Laboratory data

formula, source, standard entropy [cal/(mol K)]
"Gd2O3 (includes estimated entropy below lowest measured temperature, 298.15 K)", experimental, 36
AlCl3 (298 K), experimental, 26.4
"Sb (III, 298 K)", experimental, 10.92
"Al2SiO5 (andalusite, 298 K)", experimental, 22.3
SbCl3 (298 K), experimental, 44.8
"Zn2TiO4 (spinel, 298 K)", experimental, 35.4
"CaSO4 (anhydrite, insoluble, 298 K)", experimental, 25.5
HgCl2 (298 K), experimental, 34.6
"As (α, metallic, 298 K)", experimental, 8.4
Pu (298 K), experimental, 13
"Mn (β, 298 K)", experimental, 8.22
Na3Hg2 (298 K), experimental, 69
"FeCl2 (lawrencite, 298 K)", experimental, 28.19
Ba2TiO4 (298.16 K), experimental, 47
SrMoO4 (298 K), experimental, 30.8
"CaSiO3 (β-wollastonite, 298 K)", experimental, 19.6
"GeS (orthorhombic, 298 K)", experimental, 15.77
MgF2 (298.15 K), experimental, 13.717
"As2S3 (crystalline, 298.15 K)", experimental, 38.1
"Fe3C (α, 298 K)", experimental, 24.2
Fe0.95O (298 K), experimental, 12.9
"W (Im-3m, Na type (bcc), 298 K)", experimental, 7.8
Be3N2 (298.15 K), experimental, 8.157
"Ag2S (α, rhombic, 298 K)", experimental, 34.8